For Cd₃Mg, the gap is zero.

The conduction band of dimagnesium germanide (Mg₂Ge) lies 0.54 eV above its valence band.